{"formula": "FeOOH (goethite, along b, 298 K)", "source": "lab-measured", "linear thermal expansion coefficient [10⁻⁶/K]": 11}
{"formula": "Mg2Al4Si5O18 (cordierite, 273 to 1473 K)", "source": "lab-measured", "linear thermal expansion coefficient [10⁻⁶/K]": 2.8}
{"formula": "Pr (α, dhcp, 297 K)", "source": "lab-measured", "linear thermal expansion coefficient [10⁻⁶/K]": 6.7}
{"formula": "Zn (along a, 100 K)", "source": "lab-measured", "linear thermal expansion coefficient [10⁻⁶/K]": 3.9}
{"formula": "AgGaS2 (I-42d, powder, chalcopyrite, along c, 667 K)", "source": "lab-measured", "linear thermal expansion coefficient [10⁻⁶/K]": -18}
{"formula": "Pt0.826Rh0.174 (293 to 1473 K)", "source": "lab-measured", "linear thermal expansion coefficient [10⁻⁶/K]": 11}
{"formula": "Cu0.632Ni0.368 (well-annealed, provisional evaluated values, 100 K)", "source": "lab-measured", "linear thermal expansion coefficient [10⁻⁶/K]": 11}
{"formula": "Dy (close packed hexagonal, 298 to 773 K)", "source": "lab-measured", "linear thermal expansion coefficient [10⁻⁶/K]": 10}
{"formula": "MgO (powder, coarse-grained sample, 453 K)", "source": "lab-measured", "linear thermal expansion coefficient [10⁻⁶/K]": 14}
{"formula": "HfO2 (monoclinic, 1273 K)", "source": "lab-measured", "linear thermal expansion coefficient [10⁻⁶/K]": 5.3}
{"formula": "W2B (tetragonal)", "source": "lab-measured", "linear thermal expansion coefficient [10⁻⁶/K]": 7.4}
{"formula": "Cd (273 to 588 K)", "source": "lab-measured", "linear thermal expansion coefficient [10⁻⁶/K]": 38}
{"formula": "ZrO2 (ceramic, technical ceramic, density 5.5 g/cm3)", "source": "lab-measured", "linear thermal expansion coefficient [10⁻⁶/K]": 10}
{"formula": "SiO2 (P42/mnm, stishovite, along a, 291 to 773 K)", "source": "lab-measured", "linear thermal expansion coefficient [10⁻⁶/K]": 8}
{"formula": "Mg0.9Fe0.1SiO3 (perovskite, along a, 100 to 250 K)", "source": "lab-measured", "linear thermal expansion coefficient [10⁻⁶/K]": 5.8}
{"formula": "Au (273 to 373 K)", "source": "lab-measured", "linear thermal expansion coefficient [10⁻⁶/K]": 15}
{"formula": "SiO2 (amorphous, fused silica, average)", "source": "lab-measured", "linear thermal expansion coefficient [10⁻⁶/K]": 0.5}
{"formula": "Si (300 K)", "source": "lab-measured", "linear thermal expansion coefficient [10⁻⁶/K]": 2.5}
{"formula": "MoS2 (P63/mmc, molybdenite, along c, 300 to 1000 K)", "source": "lab-measured", "linear thermal expansion coefficient [10⁻⁶/K]": 8.7}
{"formula": "Cr (800 K)", "source": "lab-measured", "linear thermal expansion coefficient [10⁻⁶/K]": 12}
{"formula": "NaBrO3 (313 K)", "source": "lab-measured", "linear thermal expansion coefficient [10⁻⁶/K]": 40}
{"formula": "LiAlSi2O6 (ceramic, keatite type)", "source": "lab-measured", "linear thermal expansion coefficient [10⁻⁶/K]": 2}
{"formula": "V (Im-3m, bcc)", "source": "lab-measured", "linear thermal expansion coefficient [10⁻⁶/K]": 7.7}
{"formula": "FeSi (298 K)", "source": "lab-measured", "linear thermal expansion coefficient [10⁻⁶/K]": 13}